SrSn(PO4)2 (C2/c, shortest of several distances, for Sn-O, 298 K) by measurement -> bond length 2 Å